The bandgap is 1.77 eV for Cd4GeSe6 and 3.26 eV for RbGaGeS4.